CsCdGdSe3
Energy gap: 2.6 eV

CdFe2O4
Energy gap: 2.3 eV